Reported measurements

| formula | microindentation hardness [kgf/mm²], measured |
|---|---|
| NbZn (polycrystal, phase grains in two-phase Nb-Zn alloy, 20-50 g load, 298 K) | 429 |